Experimental results

Q: What Pockels coefficient has been measured for CdS (at 3390 nm, hexagonal (6mm), r51)?
A: 2 pm/V.

Q: What Pockels coefficient has been measured for BaTiO3 (at 633 nm, tetragonal, r51, unclamped)?
A: 1300 pm/V.

Q: What Pockels coefficient has been measured for Ba2NaNb5O15 (at 633 nm, orthorhombic mm2, r23, unclamped (low frequency))?
A: 13 pm/V.

Task: give the experimental result for HIO3 (α, r41, unclamped).
Answer: Pockels coefficient 6.6 pm/V